When LiI (Fm-3m, NaCl structure) is measured, the melting point is 469 °C.
When Mg2Ni (incongruent (peritectic temperature)) is measured, the melting point is 769 °C.